Values from experiment

According to lab measurements, RbYP2O7 (NaFeP2O7 (I) type) has a monoclinic angle β of 105 °.
According to lab measurements, Fe0.85Cu0.15NbO4 (polycrystal, monoclinic, nominal composition, 298 K) has a monoclinic angle β of 90 °.